Reported measurements

compound & method & activation energy of ionic conduction [eV] \\
\hline
TiO2 (ceramic, undoped, oxygen pressure 3.4e-13 atm, Ti interstitials inferred as carrier, for Ti, 1115 to 1255 K) & experiment & 2.7 \\
Li5GaO4 (for Li) & experiment & 0.89 \\